Experimental results

## GaAs (for Si)
Experimental results
defect level below the conduction band: 5.85 meV

## Si (double donor, +/2+, isolated tetrahedral, 1s(A1) ground state, for S)
Experimental results
defect level below the conduction band: 613.5 meV

## CdTe (donor, Br on Te site, halogen-compensated semi-insulating, for Br)
Experimental results
defect level below the conduction band: 26 meV

## SiC (P63mc, 6H, donor, cubic sites (k1, k2 unresolved), for N)
Experimental results
defect level below the conduction band: 125 meV